## PbCO3 (at 589 nm, cerussite, single value for biaxial crystal)
Measured results
refractive index: 2.08